Reported measurements

[experimental] Al (pure, soft): Poisson's ratio = 0.34
[experimental] SiC (ceramic, α (mainly 6H), hot-pressed, Al-based sintering aid): Poisson's ratio = 0.16
[experimental] GeSe4 (amorphous): Poisson's ratio = 0.27
[experimental] Ca (Fm-3m, polycrystal, fcc, derived from measured elastic moduli): Poisson's ratio = 0.31